- Al (fcc, 293 K): linear thermal expansion coefficient (experimental) 23.9 10⁻⁶/K
- Nd (dhcp): linear thermal expansion coefficient (experimental) 9.5 10⁻⁶/K
- Sn (bct, 273 to 373 K): linear thermal expansion coefficient (experimental) 23 10⁻⁶/K
- Pu (alpha, average, 1945 value): linear thermal expansion coefficient (experimental) 55 10⁻⁶/K
- Ge (293 K): linear thermal expansion coefficient (experimental) 5.3 10⁻⁶/K
- Fe (mean from 0 C to an upper temperature of 600-1000 C): linear thermal expansion coefficient (experimental) 14.5 10⁻⁶/K
- Si3N4 (α, 298 to 773 K): linear thermal expansion coefficient (experimental) 2.11 10⁻⁶/K
- Si (diamond, 300 K): linear thermal expansion coefficient (experimental) 2.616 10⁻⁶/K
- SiC (F-43m, zincblende (β, 3C), 1173 K): linear thermal expansion coefficient (experimental) 5 10⁻⁶/K
- SiO2 (amorphous, fused quartz): linear thermal expansion coefficient (experimental) 0.54 10⁻⁶/K
- Pt: linear thermal expansion coefficient (experimental) 8 10⁻⁶/K
- Lu (P63/mmc, hcp, along a, 297 K): linear thermal expansion coefficient (experimental) 4.8 10⁻⁶/K
- Cd (approximate, 298 K): linear thermal expansion coefficient (experimental) 30 10⁻⁶/K
- Mn (I-43m, α, 273 to 373 K): linear thermal expansion coefficient (experimental) 23 10⁻⁶/K
- Pt (298 to 373 K): linear thermal expansion coefficient (experimental) 9.07 10⁻⁶/K
- BeO (P63mc, bromellite, in the basal plane, 300 K): linear thermal expansion coefficient (experimental) 5.64 10⁻⁶/K
- BeO (ceramic, 97% dense, 298 to 773 K): linear thermal expansion coefficient (experimental) 7.6 10⁻⁶/K
- Al2O3 (sapphire, along c, 323 to 673 K): linear thermal expansion coefficient (experimental) 6.2 10⁻⁶/K
- Ge: linear thermal expansion coefficient (experimental) 5.57 10⁻⁶/K
- Nb0.985Re0.015 (provisional smoothed values, annealed, 600 K): linear thermal expansion coefficient (experimental) 7.8 10⁻⁶/K
- CaMgSiO4 (monticellite, along b): linear thermal expansion coefficient (experimental) 12 10⁻⁶/K
- TiC (mean from room temperature to between 540 and 980 C): linear thermal expansion coefficient (experimental) 7.38 10⁻⁶/K
- Pu (I4/mmm, δ', mean over phase range, on cooling): linear thermal expansion coefficient (experimental) -71 10⁻⁶/K
- SiO2 (amorphous, nominal value, 300 K): linear thermal expansion coefficient (experimental) 0.5 10⁻⁶/K